Values from experiment

## CsGa(PO3)4 (incongruent)
Lab-measured results
melting point: 780 °C

## BaF2
Lab-measured results
melting point: 1370 °C

## La
Lab-measured results
melting point: 910 °C

## CsCaCl3
Lab-measured results
melting point: 910 °C

## GaY (congruent)
Lab-measured results
melting point: 1385 °C

## GaCl3NH3
Lab-measured results
melting point: 124 °C

## NH4I
Lab-measured results
melting point: 551 °C

## SrF2 (cubic)
Lab-measured results
melting point: 1477 °C

## Ca5(PO4)3F (P63/m, fluorapatite)
Lab-measured results
melting point: 1650 °C

## Cu2Mo6S8 (rhombohedral, congruent, composition close to Cu2Mo6S8)
Lab-measured results
melting point: 1750 °C

## CuBr2 (monoclinic)
Lab-measured results
melting point: 498 °C

## SnI4
Lab-measured results
melting point: 144.5 °C

## SiH2Br2
Lab-measured results
melting point: -70 °C

## CrCl3(H2O)6 (R-3c, violet rhombohedral isomer, (Cr(H2O)6)Cl3)
Lab-measured results
melting point: 90 °C

## BaCo0.7Fe0.2Nb0.1O3 (oxygen-deficient (O3-δ))
Lab-measured results
melting point: 1250 °C

## Mg(ClO3)2(H2O)6
Lab-measured results
melting point: 35 °C

## Y2O3 (Ia-3, cubic)
Lab-measured results
melting point: 2380 °C

## Rb2S6
Lab-measured results
melting point: 201 °C

## PdCl2 (rhombohedral)
Lab-measured results
melting point: 679 °C

## Fe (δ)
Lab-measured results
melting point: 1540 °C

## Ag2S (argentite)
Lab-measured results
melting point: 825 °C

## KAlO2
Lab-measured results
melting point: 1900 °C

## CNCl
Lab-measured results
melting point: -5 °C

## Zr(WO4)2
Lab-measured results
melting point: 1258 °C

## Fe
Lab-measured results
melting point: 1545 °C

## WSi2 (congruent)
Lab-measured results
melting point: 2160 °C

## Cr3B4 (Immm, Ta3B4 type)
Lab-measured results
melting point: 2100 °C

## TlVF4 (incongruent)
Lab-measured results
melting point: 855 °C

## FeZn13 (zeta, monoclinic, incongruent)
Lab-measured results
melting point: 530 °C

## Al4SiO8 (mullite, incongruent; approximately 2Al2O3-SiO2 composition)
Lab-measured results
melting point: 1890 °C

## NaAl11O17 (β-alumina)
Lab-measured results
melting point: 1900 °C

## Ho (hexagonal)
Lab-measured results
melting point: 1470 °C